| formula | Young's modulus [GPa], experimental |
|---|---|
| Co77.5Si12.5B10 (amorphous, melt-spun wire) | 190 |
| Ni (polycrystal, annealed, commercially pure) | 206.84 |
| SiO2 (amorphous, vitreous silica, under 100 ppm water, 873 K) | 78.7 |
| Au (polycrystal, wrought, 60% reduction) | 79.3 |
| Si ((111) face, face is wafer orientation) | 169 |
| ZrSi2 (orthorhombic) | 234.8 |
| Nb3Sn (polycrystal, filaments in bronze-matrix conductor, separated from composite curve, 4.2 K) | 130 |
| BeO (ceramic, 99.5% BeO, 300 K) | 345 |
| SiC (bulk reference value) | 466 |
| W (polycrystal, annealed) | 412 |
| ZrB2 (ceramic, hot-pressed commercial product, ZrB2 main component, density 5.80 g/cm3) | 471 |
| Ti3Al (close-packed hexagonal) | 144 |
| TiC (298 K) | 390 |
| Si3N4 (ceramic, bearing-grade ceramic) | 310 |
| SiC (F-43m, 3C, along [111]) | 550 |
| MgO (polycrystal, hot-pressed Irtran, 298 K) | 332 |